Reported measurements

[experimental] CuGaSe2 (I-42d, chalcopyrite): refractive index = 2.8
[experimental] As28Se72 (amorphous, film, at 632.8 nm, before light exposure): refractive index = 2.979
[experimental] Ca4Al2O7(H2O)12 (at 589 nm, greatest principal value): refractive index = 1.537
[experimental] MgF2 (at 30.4 nm): refractive index = 0.93
[experimental] CsNO3 (greatest principal value): refractive index = 1.56
[experimental] Ge33S67 (amorphous, film, at 632.8 nm, after halogen lamp exposure): refractive index = 2.056
[experimental] CaWO4 (at 589 nm, scheelite, single value for anisotropic crystal): refractive index = 1.92
[experimental] InP (at 221.4 nm, 245 K): refractive index = 1.5037
[experimental] Na3Li(CrO4)2(H2O)6 (at 500 nm, in the basal plane): refractive index = 1.643
[experimental] Si (film, at 2000 nm): refractive index = 3.4
[experimental] Al4C3 (R-3m, at 589 nm, along c, 293 K): refractive index = 2.75
[experimental] Si (in transparent region): refractive index = 3.5